- Al23O27N5 (ALON): linear thermal expansion coefficient (experimental) 5.7 10⁻⁶/K
- Al2O3 (corundum, in the basal plane): linear thermal expansion coefficient (experimental) 5.335 10⁻⁶/K
- Th (293 to 673 K): linear thermal expansion coefficient (experimental) 11.6 10⁻⁶/K
- AlN (ceramic, hexagonal, 293 to 1270 K): linear thermal expansion coefficient (experimental) 5.4 10⁻⁶/K